## Cr (binding energy relative to free O atom, for O)
Experimental results
heat of adsorption: 6.3 eV

## Fe (binding energy per N atom, relative to free atom, for N)
Experimental results
heat of adsorption: 6.1 eV

## Pt ((111) face, metal-H bond energy, per H atom relative to free atom, for H)
Experimental results
heat of adsorption: 2.5 eV

## Ni ((111) face, binding energy relative to free O atom, for O)
Experimental results
heat of adsorption: 4.8 eV

## W (neutral atom desorption, low coverage, polycrystalline filament, for Na, 1300 to 1450 K)
Experimental results
heat of adsorption: 2.73 eV

## W (zero coverage limit, for Cs)
Experimental results
heat of adsorption: 2.94 eV

## Ta (for Br)
Experimental results
heat of adsorption: 2.7 eV

## Si ((100) face, desorption energy, (2x1) surface, coverage below 0.07 ML, above 450 °C, for In)
Experimental results
heat of adsorption: 2.8 eV